Band gap
- Ba8Sn4S15: 2.31 eV
- KEuSiS4: 1.72 eV
- BaTiS3: 0.3 eV
- CuSCN: 3.5 eV
- PbS: 0.41 eV
- ZnSc2S4: 2.1 eV